PbS (Fm-3m, rock salt) | measured | shear modulus 27.4 GPa
Al2O3 (corundum) | measured | shear modulus 166 GPa
Al (averaged experimental value referred to 0 K, 0 K) | measured | shear modulus 30.5 GPa
Pr | measured | shear modulus 12.94 GPa
KNiF3 (Pm-3m, cubic perovskite, Hill average of measured single-crystal elastic constants, 298 K) | measured | shear modulus 45.6 GPa
Al6Si2O13 (mullite) | measured | shear modulus 87 GPa
Ir (0 K) | measured | shear modulus 226.5 GPa
SiO2 (quartz, isotropic polycrystalline average) | measured | shear modulus 44.3 GPa
LiNbO3 | measured | shear modulus 68 GPa
NaCl (polycrystal, cubic, 293 K) | measured | shear modulus 15 GPa
Ir (Fm-3m, fcc) | measured | shear modulus 221 GPa
Ti (293 K) | measured | shear modulus 43.8 GPa
BeO (ceramic, α, hexagonal, about 99% pure) | measured | shear modulus 148 GPa
Pb (polycrystal) | measured | shear modulus 4.8263 GPa
TiAl (unrelaxed, resolved on {111}<11-2> slip system) | measured | shear modulus 61.6 GPa
Rh | measured | shear modulus 149.9 GPa
Ni (polycrystal, soft, 293 K) | measured | shear modulus 76 GPa
Al (typical value) | measured | shear modulus 27 GPa
Li (83 K) | measured | shear modulus 4.24 GPa
RbCl (Fm-3m, rock salt, Hill average from single-crystal stiffnesses, 295 K) | measured | shear modulus 7.63 GPa
GaAs (F-43m) | measured | shear modulus 46.6 GPa
Er (0 K) | measured | shear modulus 31.2 GPa
Al (polycrystal, worked) | measured | shear modulus 26.3 GPa
Mn3Al2Si3O12 (Ia-3d, spessartite, garnet, 95 mol% spessartite, 298 K) | measured | shear modulus 96.3 GPa
Co (P63/mmc, hcp (A3)) | measured | shear modulus 79.92 GPa
Pb (300 K) | measured | shear modulus 8 GPa
Mg0.94Fe0.06SiO3 (Pbca, orthorhombic pyroxene, isotropic average, 298 K) | measured | shear modulus 73.9 GPa
Mg1.8Fe0.2SiO4 (Pnma, olivine, 600 K) | measured | shear modulus 73.9 GPa
Be (polycrystal, commercial sheet) | measured | shear modulus 138 GPa
Al (approximate, rounded average value) | measured | shear modulus 25 GPa
Ti (polycrystal, typical value, isotropic, 298 K) | measured | shear modulus 44.8 GPa
NbC | measured | shear modulus 182 GPa